AgFeSe₂
Band gap: 0.23 eV

Cu₂Se
Band gap: 1.2 eV